According to lab measurements, GaN (298 K) has a Young's modulus of 323 GPa.